Values from experiment

| formula | microindentation hardness [GPa], lab-measured |
|---|---|
| GaSb (F-43m, sphalerite) | 4.48 |
| CdS | 1.25 |
| SiC (ceramic, unreinforced matrix, 100% dense) | 26 |
| Cu2ZnSiSe4 (Pmn21, wurtz-stannite, 300 K) | 2.8 |
| Al2O3 (ceramic, purity above 99.5%, zero porosity) | 23 |
| Cu2CdSnSe4 (I-42m, stannite, 300 K) | 1.5 |
| CoSi2 (load 0.2 N, 773 K) | 3.22 |
| Al2O3 (amorphous, film, as-deposited by electron-beam evaporation) | 8.4 |
| TiN | 21.6 |
| Ti3AlC2 | 3.5 |
| Al2O3 (R-3c, corundum, synthetic, indenter axis at 60 degrees to crystal main axis, load 0.98 N) | 22.703 |
| ZnSiP2 (I-42d, chalcopyrite) | 11 |
| BP (F-43m, sphalerite, 100 g load) | 32 |
| AlN (P63mc, wurtzite, approximate) | 20 |
| TiN (film, nitrogen-deficient diffusion layer on WC-Co hard alloy) | 27.2 |
| ZrC (cubic) | 29.3 |
| ZnGeAs2 (I-42d, chalcopyrite) | 6.8 |
| TaC (Fm-3m, B1) | 14.9 |
| ZnSnAs2 (I-42d, chalcopyrite) | 4.55 |
| Ga2O3 ((001) face) | 8.42 |
| VB2 | 20.8 |
| Cr3C2 (orthorhombic) | 13 |
| ZrSi2 (film, approximate, sputtered in pure Ar with -100 V substrate bias) | 17 |
| MoSi2 | 7.21 |